{"formula": "TiO2 (polycrystal, sample density 4.157 g/cm3, 400 K)", "source": "measured", "thermal conductivity [W/(m K)]": 7}
{"formula": "CdSb (polycrystal, p-type, 1% Ag doped, 298 K)", "source": "measured", "thermal conductivity [W/(m K)]": 1.7}